Laboratory data

formula, source, refractive index
"NaCa4Si8O20F(H2O)8 (at 589 nm, apophyllite-(NaF), least principal value)", measured, 1.536